composition, source, density [g/cm³]
"XeF6 (phase IV, cubic)", experimental, 3.73
Li (4 K), experimental, 0.547
"ZrSiO4 (amorphous, low-type natural zircon)", experimental, 4
MnFe2O4 (spinel), experimental, 4.87
"Ag0.5Pb1.75SiSe4 (cubic, X-ray density from lattice parameter)", experimental, 6.6274
MgAl2O4 (theoretical (fully dense)), experimental, 3.58
"Pb (Fm-3m, fcc, from unit cell)", experimental, 11.342
"Ra (Im-3m, bcc, 293.15 K)", experimental, 5.5